Values from experiment

FeS2 (at 470 nm, pyrite, natural mineral) | measured | reflectance 46.5 %